Experimental results

formula & method & static permittivity \\
\hline
BaTiO3 (tetragonal, constant stress (unclamped), along c) & experiment & 168 \\
KN3 & experiment & 6.9 \\
HfO2 & experiment & 20 \\
H2O (ice, from Curie-Weiss fit to data, in the basal plane, 273 K) & experiment & 92 \\
K0.5Na0.5Nb0.97Sb0.03O3 (ceramic, perovskite, textured, F001 97%) & experiment & 382 \\
PbI2 (hexagonal) & experiment & 21 \\
Hf0.248Zr0.752TiO4 (ceramic, low-temperature form, at 50.12 kHz, 98% dense) & experiment & 43 \\
SiO2 (amorphous, fused silica, at 100 Hz, 473 K) & experiment & 3.9 \\
BiFeO3 (approximate value, epsilon33) & experiment & 100 \\
NaBr (at 2 MHz) & experiment & 6 \\
MgO (dc, 298 K) & experiment & 9.6 \\
Ba0.777Pb0.090Ca0.133TiO3 (ceramic, tetragonal perovskite, poled, free (constant stress), along poling axis) & experiment & 450 \\
Ba0.5Sr0.5TiO3 (film, perovskite, rf-sputtered film deposited at 450 C, 50% O2/(Ar+O2)) & experiment & 375 \\
NaNbO3 (along c, 298 K) & experiment & 670 \\
CuCl (clamped) & experiment & 7.7 \\
ZnTe (F-43m, zincblende) & experiment & 10 \\
LaLuO3 (amorphous, film, as-deposited at room temperature, excess oxygen, before annealing) & experiment & 17 \\
BaMgF4 (clamped, along b) & experiment & 8 \\
(Ba0.84Ca0.16)(Ti0.9Zr0.1)O3 (at 1 kHz) & experiment & 4800 \\
Ca3(VO4)2 (R3c, II, trigonal, at 10 MHz, along c, 293 K) & experiment & 11 \\
CaSO4(H2O)2 (eps22 component, along b, 298 K) & experiment & 5.2 \\
BaTiO3 (ceramic, poled ceramic, perpendicular to poling axis, in the basal plane, 298 K) & experiment & 1620 \\
PbS (298 K) & experiment & 150 \\
ZrO2 (film, mixed monoclinic and orthorhombic, as-deposited on Si, unannealed, interfacial layer present) & experiment & 12 \\